Laboratory data

K2GeO3 by measurement -> melting point 842 °C
CsPbBr3 (congruent) by measurement -> melting point 567 °C
NiF2 (rutile) by measurement -> melting point 1450 °C
Tl4SnTe3 (tetragonal) by measurement -> melting point 548 °C
S (orthorhombic, heated rapidly) by measurement -> melting point 113 °C
Yb (Im-3m, bcc) by measurement -> melting point 824 °C
Ge by measurement -> melting point 936 °C
Ru (P63/mmc, close-packed hexagonal) by measurement -> melting point 2310 °C
SiO2 (high quartz) by measurement -> melting point 1423 °C
Ca12Al14O33 (cubic, congruent, in air of ordinary humidity, contains some hydroxyl) by measurement -> melting point 1392 °C
ZrO2 (Fm-3m, cubic fluorite) by measurement -> melting point 2700 °C
Pb (freezing point, IPTS-68 scale) by measurement -> melting point 327.5 °C
Re2O7 by measurement -> melting point 300.3 °C
W2C (hexagonal close-packed) by measurement -> melting point 2750 °C
Na2S3 by measurement -> melting point 228.8 °C
Ag (99.99% purity brazing filler) by measurement -> melting point 960.5 °C